[measured] Pt (bulk vacancy, from islands on (111) surface): vacancy formation energy = 1.5 eV
[measured] Ni75.2Al24.8 (effective enthalpy, 75.2 at.% Ni, for Ni): vacancy formation energy = 1.8 eV